Values from experiment

Experiment gives C (diamond) a breakdown field of 7 MV/cm. Experiments find that BN (P63/mmc, hexagonal, approximate, along c) has a breakdown field of 12 MV/cm. Experiment gives SiO2 (amorphous, film) a breakdown field of 13.1 MV/cm. Experiments find that SiC (approximate value) has a breakdown field of 3 MV/cm.